Measured properties

| compound | refractive index, lab-measured |
|---|---|
| SrS2O6(H2O)4 (trigonal 32, in the basal plane) | 1.532 |